Measured properties

[experimental] AlSb (F-43m, sphalerite, from Cv at this temperature, calorimetric, 273.2 K): Debye temperature = 370 K
[experimental] SnTe (Fm-3m, cubic NaCl, three-dimensional Debye fit, 50 K to room temperature, calorimetric): Debye temperature = 175 K